Bi3Sr is a metallic conductor, and has no bandgap. The valence and conduction bands of BaHgSnS4 are separated by about 2.77 eV.